BaZnSnSe4 ($E_g$ = 1.88 eV) is a semiconductor. For BaGa2GeSe6, the band gap is 2.22 eV.